Measured properties

composition & method & ionisation energy [eV] \\
\hline
LiF (photoemission threshold, Eg + Ea) & experiment & 12 \\
CdTe (F-43m, film, (111) face, zincblende, textured film on WSe2, Te-terminated polar face) & experiment & 5.8 \\
Zn2Mo3O8 (film, polycrystalline film, unintentionally n-type) & experiment & 6.3 \\
C60 (film, fcc fullerite, HOMO onset, 13 nm film, 298 K) & experiment & 6.4 \\
CsAu & experiment & 4 \\
InP & experiment & 5.7 \\
BiOBr (powder, as-synthesised nanoflower powder) & experiment & 5.94 \\
InSb ((110) face, p-type, 5e14 cm-3, 300 K) & experiment & 4.77 \\